Researchers measured Re (P63/mmc, hcp, 298 K) and found that its heat capacity is 25.5 J/(mol K).